Values from experiment

- CsCdBr3 (P63/mmc, at 1000 nm, hexagonal): refractive index (measured) 1.76
- Th(SO4)2(H2O)8 (at 589 nm, middle principal value): refractive index (measured) 1.544
- CuCl (at 548 nm, cubic (-43m)): refractive index (measured) 1.991
- LuF3 (film, at 400 nm, e-beam evaporated): refractive index (measured) 1.51
- Al2O3 (at 2800 nm, sapphire): refractive index (measured) 1.71
- Er2Ge2O7 (at 589 nm, β, least principal value): refractive index (measured) 1.927
- KAl3Si3O10(OH)2 (at 589 nm, muscovite, middle principal value): refractive index (measured) 1.587
- Nd2O3 (at 589 nm, 6-coordinated Nd, mean over crystal directions if anisotropic): refractive index (measured) 1.93
- Ba(UO2)4(PO4)2(OH)4(H2O)8 (Cmcm, at 589 nm, bergenite, least principal value): refractive index (measured) 1.66
- CaO (Fm-3m, at 589 nm, B1): refractive index (measured) 1.837
- Ca3Fe2Si3O12 (at 589 nm, demantoid garnet (andradite)): refractive index (measured) 1.88
- BeAlSiO4(OH) (euclase, yellow light, least principal value): refractive index (measured) 1.652